Values from experiment

- K2PtCl4 (P4/mmm, K2PtCl4 type, 120 K): unit cell (experimental) a = 7 Å, c = 4.11 Å